Values from experiment

compound & method & core-level binding energy [eV] \\
\hline
Nb (3d5/2, for Nb) & experiment & 202 \\
SiO2 (amorphous, film, 2p, Si4+ state, thin film on silicon, for Si) & experiment & 104.3 \\
Pd (3p3/2, approximate, relative to Fermi level, for Pd) & experiment & 534 \\
NbH1.0 (4p3/2, for Nb) & experiment & 30.7 \\
SnO2 (film, 3d5/2, for Sn) & experiment & 486.77 \\
Nb2O5 (film, Nb 3d, component in passive film on NiTiNb alloy, for Nb) & experiment & 207.1 \\
V2O5 (2p3/2, for V) & experiment & 517.6 \\
SbSI ((110) face, 2p3/2, C 1s at 284.5 eV, for S, 293 K) & experiment & 161 \\
Cs (4d5/2, for Cs) & experiment & 77.5 \\
Tl (3d3/2, for Tl) & experiment & 2485 \\
Ga (2s, relative to Fermi level, for Ga) & experiment & 1299 \\
Zr (3d3/2, for Zr) & experiment & 181.1 \\
Co3O4 (film, spinel, 2p1/2, Co3+ component from peak deconvolution, for Co) & experiment & 794.8 \\
Tl (3d5/2, for Tl) & experiment & 2390 \\
HfO2 (4f7/2, for Hf) & experiment & 16.7 \\
Pd0.246Ag0.754 (3d3/2, for Pd) & experiment & 340.1 \\